Measured properties

formula, source, unit cell
"Mg3BN3 (hexagonal, Mg3BN3(I), low-pressure phase)", experimental, a = 3.545 Å
"SrCO3 (strontianite, Pmcn setting)", experimental, "a = 5.12 Å, b = 8.4 Å"